Reported measurements

Experiment gives LiF a bulk modulus of 68 GPa.

Experiment gives LiAlSi2O6 (P21/c, high-pressure P21/c, K0 of high-pressure phase) a bulk modulus of 119 GPa.

Experiment gives FeF2 (P42/mnm, rutile, isothermal, pressure derivative fixed at 4.65, 298 K) a bulk modulus of 100 GPa.

Experiments find that TeO2 (tetragonal, isothermal, Hill average from single-crystal constants, 298 K) has a bulk modulus of 43 GPa.

Experiments find that Cu (from single-crystal elastic constants, 800 K) has a bulk modulus of 125 GPa.

Experiment gives Ba (Im-3m, bcc, 293 K) a bulk modulus of 9.8 GPa.

Experiment gives Pt a bulk modulus of 283 GPa.

Experiments find that La0.83Sr0.17MnO3 (zero field, above 285 K structural transition, 295 K) has a bulk modulus of 177 GPa.

Experiment gives Os (298 K) a bulk modulus of 373 GPa.

Experiments find that Nd (measurement temperature between 1 and 300 K) has a bulk modulus of 33 GPa.

Experiments find that Fe80B20 (amorphous) has a bulk modulus of 140 GPa.

Experiment gives Fe (bcc) a bulk modulus of 168 GPa.

Experiments find that Pb (Fm-3m, fcc, derived from single-crystal elastic constants, 298 K) has a bulk modulus of 45 GPa.

Experiment gives SnCl2 a bulk modulus of 31 GPa.

Experiment gives N2 (hexagonal ε, high-pressure phase, extrapolated to zero pressure) a bulk modulus of 3 GPa.

Experiment gives RbCl (Fm-3m, rock salt, adiabatic, 298 K) a bulk modulus of 16 GPa.

Experiment gives CaF2 (adiabatic, from single-crystal elastic constants, 298 K) a bulk modulus of 84 GPa.

Experiments find that SiC (P63mc, 6H) has a bulk modulus of 216 GPa.

Experiments find that MgSiO3 (polycrystal, majorite, tetragonal garnet, adiabatic) has a bulk modulus of 166 GPa.

Experiment gives Ru (P63/mmc, hcp, annealed, 298 K) a bulk modulus of 286 GPa.

Experiment gives Cu (298 K) a bulk modulus of 123 GPa.

Experiments find that Au (fcc, commercial purity) has a bulk modulus of 167 GPa.

Experiment gives GeO2 (P42/mnm, rutile type) a bulk modulus of 250 GPa.

Experiment gives AgI (F-43m, zincblende) a bulk modulus of 24 GPa.

Experiment gives (Mg0.91Fe0.09)2SiO4 (Fd-3m, ringwoodite (γ), adiabatic, aggregate average) a bulk modulus of 188 GPa.

Experiment gives BN (P63/mmc, h-BN) a bulk modulus of 36 GPa.

Experiment gives MnTiO3 (MnTiO3-II (LiNbO3 structure), isothermal, pressure derivative assumed 4) a bulk modulus of 158 GPa.

Experiments find that C60 (sc, 152 K) has a bulk modulus of 10 GPa.

Experiments find that FeTiO3 (R-3, ilmenite, isothermal, K' fixed at 4) has a bulk modulus of 177 GPa.

Experiments find that MgAl2O4 (Fd-3m, spinel, natural ordered spinel, isothermal, from adiabatic modulus, 298 K) has a bulk modulus of 208 GPa.

Experiments find that MgGeO3 (high-clinoenstatite) has a bulk modulus of 131 GPa.

Experiment gives KBr (adiabatic) a bulk modulus of 15 GPa.